Measured properties

In the laboratory, YCa2Fe3Sn2O12 (Ia-3d, garnet, saturation moment per formula unit at 0 K, 0 K) shows a saturation moment per atom of 0.0125 μB.

According to lab measurements, MnNiSi (at 21.6 kOe, 4.2 K) has a saturation moment per atom of 0.837 μB.

According to lab measurements, UNi2 (Laves phase, from approach to saturation fit, 5 K) has a saturation moment per atom of 0.0433 μB.

According to lab measurements, PuP (Fm-3m, NaCl type) has a saturation moment per atom of 0.21 μB.

According to lab measurements, GdTiFe11 (4.2 K) has a saturation moment per atom of 0.915 μB.

In the laboratory, Mg1.2Fe1.6Sn0.2O4 (Fd-3m, spinel, 77 K) shows a saturation moment per atom of 0.251 μB.

According to lab measurements, MnCr2S4 (Fd-3m, spinel, low temperature, canted Mn sublattice) has a saturation moment per atom of 0.186 μB.

In the laboratory, Tb2Fe17C2.5 (R-3m, Th2Zn17 type, C content approximate, 4.2 K) shows a saturation moment per atom of 0.991 μB.

According to lab measurements, ZrZn2 has a saturation moment per atom of 0.0433 μB.

In the laboratory, NdFe5.72Co4.28SiC0.5 (I41/amd, powder, BaCd11 type, 4.2 K) shows a saturation moment per atom of 1.305 μB.

According to lab measurements, YFe10Mo2 (I4/mmm, ThMn12 type, average per 3d transition metal atom) has a saturation moment per atom of 1.31 μB.

In the laboratory, Fe0.198Ni0.802 shows a saturation moment per atom of 1.06 μB.